As measured, Sn (semiconducting form, 298 K) is found to have a unit cell of a = 6.489 Å.

As measured, In2Te3 (Phase II, Imm2) is found to have a unit cell of a = 4.358 Å, c = 6.163 Å.

HgBa2CaCu2O6 (tetragonal Hg-1212) was studied experimentally, and its unit cell equals c = 12.7 Å.

Pb3Bi(VO4)3 (I-43d) was studied experimentally, and its unit cell equals a = 10.733 Å.

As measured, Ce2Pb(SiS4)2 is found to have a unit cell of a = 9.003 Å, c = 26.765 Å.

As measured, CeC2 (I4/mmm, tetragonal, larger face-centred tetragonal cell) is found to have a unit cell of a = 5.49 Å, c = 6.49 Å.

As measured, CrMoN2 (layered hexagonal) is found to have a unit cell of a = 2.85 Å, c = 15.63 Å.

As measured, InSb0.95Te0.05 (F-43m, polycrystal, zincblende) is found to have a unit cell of a = 6.46 Å.

Ni10P3Sn (T1, Ni10P3Sn type, annealed at 850 C, multiphase sample) was studied experimentally, and its unit cell equals a = 7.665 Å.

Nb2O5 (γ, orthorhombic) was studied experimentally, and its unit cell equals a = 6.19 Å, b = 3.65 Å, c = 3.94 Å.

AlAu3 (P4132, beta-Mn type) was studied experimentally, and its unit cell equals a = 6.909 Å.

As measured, TaGe2 (P6222, hexagonal) is found to have a unit cell of a = 4.95 Å, c = 6.74 Å.

As measured, TiCu2 (VAu2 type) is found to have a unit cell of b = 7.97 Å.

As measured, LiAl(SiO3)2 (spodumene) is found to have a unit cell of a = 9.483 Å, b = 8.392 Å, c = 5.218 Å.

As measured, Fe3C (θ) is found to have a unit cell of a = 5.08 Å, b = 6.73 Å, c = 4.51 Å.

As measured, Ca6Si6O17(OH)2 (xonotlite) is found to have a unit cell of a = 16.95 Å, b = 7.34 Å, c = 7.03 Å.

ThRhAl (P-62m, Fe2P type, along a) was studied experimentally, and its unit cell equals a = 7.183 Å.

As measured, Os0.2Pt0.8 (cF4) is found to have a unit cell of a = 3.909 Å.

As measured, NbBr5 (α, orthorhombic) is found to have a unit cell of a = 12.888 Å, b = 18.69 Å, c = 6.149 Å.

As measured, HfPo (P63/mmc, NiAs type, 298 K) is found to have a unit cell of a = 4.058 Å, c = 6.717 Å.

Fe2O3 (maghemite, cubic) was studied experimentally, and its unit cell equals a = 8.35 Å.

As measured, TlClO3 (R3m) is found to have a unit cell of a = 6.092 Å, c = 8.093 Å.

As measured, Te (hexagonal (A8)) is found to have a unit cell of a = 4.44 Å.

As measured, CuAlSe2 (I-42d, chalcopyrite) is found to have a unit cell of a = 5.604 Å, c = 10.977 Å.

As measured, MgWO4 (monoclinic) is found to have a unit cell of a = 4.689 Å, b = 5.671 Å, c = 4.93 Å.

Mn3Ga (P63/mmc, hexagonal DO19) was studied experimentally, and its unit cell equals a = 5.4 Å, c = 4.35 Å.

Bi2Sr2Ca3Cu4O12 (film, Bi-2234) was studied experimentally, and its unit cell equals c = 43.54 Å.

As measured, V40Fe6Ti27Cr27 (Im-3m, bcc) is found to have a unit cell of a = 3.033 Å.

Fe3S4 (R-3m, smythite) was studied experimentally, and its unit cell equals a = 3.47 Å, c = 34.5 Å.

As measured, Tc (hexagonal) is found to have a unit cell of a = 2.743 Å, c = 4.4 Å.

As measured, Ag8SiSe6 (cubic, 298 K) is found to have a unit cell of a = 10.86 Å.

As measured, Ba(NO2)2(H2O) (P6122, hexagonal) is found to have a unit cell of a = 7.05 Å.